Values from experiment

| composition | bond length [Å], experimental |
|---|---|
| P (black phosphorus, bond within the same atomic plane, for P-P) | 2.224 |